{"formula": "PrFe10SiC0.5 (I41/amd, BaCd11 type)", "source": "measured", "Curie temperature [K]": 430}
{"formula": "Ni0.76Fe0.24", "source": "measured", "Curie temperature [K]": 837}
{"formula": "Co2Cr0.6Fe0.4Al (Fm-3m, polycrystal, L2_1)", "source": "measured", "Curie temperature [K]": 665}
{"formula": "Ni45Co5Mn30Ga20 (austenite, nominal composition)", "source": "measured", "Curie temperature [K]": 420}